{"formula": "NaAlSi2O6 (jadeite, nearly pure natural crystal)", "source": "measured", "monoclinic angle β [°]": 107.58}
{"formula": "Pd0.89Ta2S5 (Nb2Pd0.71Se5 type)", "source": "measured", "monoclinic angle β [°]": 104.48}
{"formula": "Na3H(PO3)4", "source": "measured", "monoclinic angle β [°]": 90.1}
{"formula": "Sr0.87Ca0.13Al2Si2O8 (slawsonite)", "source": "measured", "monoclinic angle β [°]": 90.33}
{"formula": "Rb3BAs2 (monoclinic)", "source": "measured", "monoclinic angle β [°]": 111.08}
{"formula": "Tl2Pt5S6", "source": "measured", "monoclinic angle β [°]": 97.83}
{"formula": "NdP5O14 (monoclinic I)", "source": "measured", "monoclinic angle β [°]": 89.58}
{"formula": "NaCa2B9O14(OH)4(H2O)2 (studenitsite)", "source": "measured", "monoclinic angle β [°]": 99.42}
{"formula": "CrTm4S7 (Y5S7 type)", "source": "measured", "monoclinic angle β [°]": 105.55}
{"formula": "Ca(H2PO2)2 (monoclinic)", "source": "measured", "monoclinic angle β [°]": 102.13}
{"formula": "Pr2Co3Ge5 (Lu2Co3Si5 type)", "source": "measured", "monoclinic angle β [°]": 90.7}
{"formula": "Ba(VO2)(PO4)", "source": "measured", "monoclinic angle β [°]": 90.9}
{"formula": "CaTiSiO5 (titanite)", "source": "measured", "monoclinic angle β [°]": 113.86}
{"formula": "Cu5Ag11Pb76Sb71As25S224 (hayyanite)", "source": "measured", "monoclinic angle β [°]": 90.08}
{"formula": "Cs2ZnSn3S8 (α, monoclinic)", "source": "measured", "monoclinic angle β [°]": 94.796}
{"formula": "FeSO4(H2O)7 (melanterite)", "source": "measured", "monoclinic angle β [°]": 105.6}
{"formula": "Mn5(VO4)2(OH)4 (reppiaite)", "source": "measured", "monoclinic angle β [°]": 98.529}
{"formula": "Cs4(UO2)4(WO5)(W2O8)O2 (monoclinic)", "source": "measured", "monoclinic angle β [°]": 117.59}
{"formula": "Na2Mn(SO4)2(H2O)2 (powder)", "source": "measured", "monoclinic angle β [°]": 106.05}
{"formula": "Ba(N3)2 (monoclinic, 298 K)", "source": "measured", "monoclinic angle β [°]": 99.67}
{"formula": "Zn3(PO4)2 (β)", "source": "measured", "monoclinic angle β [°]": 125.73}
{"formula": "MgCa4Al4(PO4)6(OH)4(H2O)12 (montgomeryite, monoclinic)", "source": "measured", "monoclinic angle β [°]": 91.55}
{"formula": "CaCO3(H2O)6 (153 K)", "source": "measured", "monoclinic angle β [°]": 110.2}
{"formula": "BiVO4 (powder, monoclinic (ms-BiVO4), calcined at 700 C, minor tetragonal phase present)", "source": "measured", "monoclinic angle β [°]": 90.349}